Laboratory data

composition	superconducting temperature (measured) [K]
Be	0.026
YBa2Cu3O6.67 (orthorhombic, approximate plateau value)	60
La1.85Ca0.15CuO4 (onset, nominal oxygen content)	18
Pb2Sr2La0.5Ca0.5Cu3O8	70
Mg(B0.9C0.1)2 (polycrystal, nominal composition)	31.4
YOsB2 (oP16 (LuRuB2 type))	2.22
N0.19Nb	5.72
YNi2B2C	13.77
PrOs4Sb12	1.85
Pb (zero-resistance value)	7.2
FeSe0.89S0.11 (onset of diamagnetic signal)	10.7
YBa2Cu4O8 (Y124, A-centred orthorhombic, maximum Tc of the compound)	80